{"formula": "ZrSiO4 (zircon, high (crystalline) zircon)", "source": "measured", "density [g/cm³]": 4.7}
{"formula": "CaEr2Te4 (rhombohedral)", "source": "measured", "density [g/cm³]": 6.22}
{"formula": "Pu (α, simple monoclinic, 298 K)", "source": "measured", "density [g/cm³]": 19.816}
{"formula": "Zr3N4", "source": "measured", "density [g/cm³]": 5.9}
{"formula": "XeSb2F14 (298 K)", "source": "measured", "density [g/cm³]": 3.98}
{"formula": "Si3O6(H2O) (silhydrite, measured specific gravity)", "source": "measured", "density [g/cm³]": 2.141}
{"formula": "Ag3SbS3 (R3c, hexagonal)", "source": "measured", "density [g/cm³]": 5.85}
{"formula": "CaO (cubic)", "source": "measured", "density [g/cm³]": 3.32}
{"formula": "Na2Cu(SO4)2(H2O)2 (P21/c, kroehnkite, calculated from X-ray cell)", "source": "measured", "density [g/cm³]": 2.95}
{"formula": "C (P63/mmc, graphite, from unit cell)", "source": "measured", "density [g/cm³]": 2.281}
{"formula": "ZrSiO4 (zircon, mean specific gravity of gem material)", "source": "measured", "density [g/cm³]": 4.69}
{"formula": "SbI3 (R-3)", "source": "measured", "density [g/cm³]": 4.85}
{"formula": "Sr0.5Ba0.5Nb2O6 (tetragonal (4mm))", "source": "measured", "density [g/cm³]": 5.4}
{"formula": "CuSiO3(H2O) (dioptase, specific gravity)", "source": "measured", "density [g/cm³]": 3.29}
{"formula": "I (293 K)", "source": "measured", "density [g/cm³]": 4.92}
{"formula": "Pu (monoclinic, 298 K)", "source": "measured", "density [g/cm³]": 19.86}